Take the forbidden gap of dibismuth tritelluride to be 0.15 eV.

Manganese bismuth is metallic, so its forbidden gap is 0 eV.